Experimental results

Task: give the experimental result for Al (from single-crystal elastic constants, 298 K).
Answer: bulk modulus 77.5 GPa

Q: What bulk modulus has been measured for NaNO3?
A: 26.2 GPa.

Task: give the experimental result for Ne (solid, 20 K).
Answer: bulk modulus 0.826 GPa

Task: give the experimental result for LiCl (Fm-3m, rock salt, from stiffness constants).
Answer: bulk modulus 31.53 GPa

Task: give the experimental result for Li (cubic, from single-crystal elastic constants, 155 K).
Answer: bulk modulus 12.5 GPa

Task: give the experimental result for KI (8-coordinate, high-pressure phase).
Answer: bulk modulus 24.2 GPa

Task: give the experimental result for Sm (rhombohedral, 300 K).
Answer: bulk modulus 37.8 GPa

Q: What bulk modulus has been measured for N2 (hexagonal ε, high-pressure phase, extrapolated to zero pressure)?
A: 2.98 GPa.